Values from experiment

composition, source, core-level binding energy [eV]
"Cs (4s, relative to vacuum level, for Cs)", experimental, 233.9
"Ni(OH)2 (Ni 2p3/2, for Ni)", experimental, 856
"RuO2 (P42/mnm, rutile, O 1s, bulk oxygen component, oxide grown on Ru(0001), for O)", experimental, 529.5
"Cu0.75Co0.25Fe2O4 (powder, 2p3/2 main peak, Cu2+, fresh calcined catalyst, for Cu)", experimental, 934.2